- Ni (polycrystal average): saturation magnetostriction (experimental) -35 10⁻⁶
- Tb3Fe5O12 (garnet, along [111], 298 K): saturation magnetostriction (experimental) 12 10⁻⁶
- CoFe2O4: saturation magnetostriction (experimental) -200 10⁻⁶
- Fe80.8Al19.2 (along [100]): saturation magnetostriction (experimental) 95 10⁻⁶
- Ni91.0Co0.4Al8.3 (polycrystal, 290 K): saturation magnetostriction (experimental) -7.1 10⁻⁶
- Co1.1Fe1.9O4 (spinel, along [100], 298 K): saturation magnetostriction (experimental) -250 10⁻⁶
- Eu3Fe5O12 (Ia-3d, garnet, along [100], 298 K): saturation magnetostriction (experimental) 21 10⁻⁶
- Fe0.837Al0.163 (along [100], 77 K): saturation magnetostriction (experimental) 85 10⁻⁶
- Ni (fcc, along [100], 298 K): saturation magnetostriction (experimental) -46 10⁻⁶
- Co70Fe30 (polycrystal, directionally solidified, before heat treatment, 298 K): saturation magnetostriction (experimental) 130 10⁻⁶
- Y3Fe5O12 (Ia-3d, garnet, along [111], 296 K): saturation magnetostriction (experimental) -2.9 10⁻⁶
- Fe0.71Ni0.29 (polycrystal): saturation magnetostriction (experimental) 10 10⁻⁶
- Ni (along [100], 298 K): saturation magnetostriction (experimental) -46 10⁻⁶
- MnFe2O4 (spinel, along [100]): saturation magnetostriction (experimental) -30 10⁻⁶
- CoO (extrapolated to 0 K, along [100], 0 K): saturation magnetostriction (experimental) -8000 10⁻⁶
- NiMn0.02Fe1.9O4 (polycrystal, 95.4% dense): saturation magnetostriction (experimental) -22 10⁻⁶